[measured] ZnS (at 589 nm, sphalerite): refractive index = 2.37
[measured] Cu2(AsO4)(OH) (at 589 nm, olivenite, Cornish specimen, greatest principal value): refractive index = 1.829